Laboratory data

Am2O3 | measured | melting point 2200 °C
HPF6(H2O)6 | measured | melting point 31 °C
Ca5(PO4)3F (fluorapatite, approximate, melts without decomposition) | measured | melting point 1650 °C
Zn3B4O9 | measured | melting point 980 °C
Pd (cubic) | measured | melting point 1552 °C
UGa3 (Pm-3m, AuCu3 type, incongruent, peritectic decomposition) | measured | melting point 1250 °C
CrSi2 | measured | melting point 1520 °C
S (S∞ (polymeric chains)) | measured | melting point 104 °C
NaSi | measured | melting point 798 °C
Rb2CO3 (decomposition listed at 740 C) | measured | melting point 837 °C
Hg (α) | measured | melting point -38.836 °C
BaMnO3 (P63/mmc, β, hexagonal, approximate) | measured | melting point 1450 °C